[measured] K2SiO3: melting point = 960 °C
[measured] Al2O3 (sapphire, Ti-doped): melting point = 2040 °C
[measured] Mo (cubic): melting point = 2622 °C
[measured] Li2SO4 (Fm-3m, α): melting point = 850 °C
[measured] Al2O3 (corundum): melting point = 2054 °C
[measured] NaBr (Fm-3m, NaCl type): melting point = 755 °C
[measured] TlAg(NO3)2: melting point = 82.3 °C
[measured] CsI: melting point = 624 °C
[measured] GeO2 (α-quartz type): melting point = 1116 °C
[measured] NbN (at 0.1 MPa): melting point = 2573 °C
[measured] PbSiO3 (alamosite): melting point = 766 °C
[measured] TaBr5: melting point = 267 °C